Reported measurements

Researchers measured GaN (approximate) and found that its electron affinity is 4.06 eV.
Researchers measured ZnTe (approximate value) and found that its electron affinity is 3.5 eV.
When TiO2 (I41/amd, anatase) is measured, the electron affinity is 3.9 eV.
Researchers measured Na2KSb (photocathode without Cs, approximate) and found that its electron affinity is 1 eV.